Measured properties

| compound | Young's modulus [GPa], experimental |
|---|---|
| Fe80P12.5C7.5 (amorphous, metallic glass) | 140 |
| Tm | 75 |
| W | 392 |
| Nb2O5 (298 K) | 180 |
| Ni (bulk value) | 214 |
| Cu (polycrystal, cast commercial copper, 99.95% min Cu+Ag, 293 K) | 117 |
| SiC (material of density 3.1 g/cm3) | 410 |
| Si3N4 (ceramic, hot-pressed with 1% MgO, 0.7% porosity, 298 K) | 310 |
| Al2O3 (R-3c, ceramic, α (corundum), 99.5% alumina, 3.87 g/cm3) | 372 |
| Sb | 77.47 |
| Au (polycrystal, annealed, 298 K) | 83 |
| W | 420 |
| Ti (polycrystal, commercial purity, unalloyed grades, 294 K) | 107 |
| Th | 75.8 |
| ZrH1.85 (polycrystal, 673 K) | 52.9 |
| Si ((100) face, undoped, indentation modulus on (100)) | 165 |
| Si3N4 (amorphous, film, 250 nm thick film) | 235 |
| Nd | 37.85 |
| Mg2Si (approximate value) | 110 |
| TiN (film, 300 nm RF-sputtered film, substrate effect removed with Bec model) | 415.6 |
| Si0.11Ge0.89 (film, polycrystalline film 40 nm thick) | 130 |
| Ta (polycrystal, in tension, 293 K) | 186 |
| Tb (derived from other measured elastic data) | 57.5 |
| SiC (ceramic, pressureless sintered, 98.5% SiC) | 420 |
| Al (298 K) | 71.7 |
| SiO2 (amorphous, vitreous silica) | 75 |
| Mo (Hill average from single-crystal stiffnesses, 500 K) | 311.4 |
| Li (quasi-isotropic, 298 K) | 9.21 |
| Ru | 418 |
| Mg (approximate value) | 45 |
| SiO2 (amorphous, film, sputter deposited) | 92 |
| Co (Fm-3m, polycrystal, fcc, annealed, 1173 K) | 145 |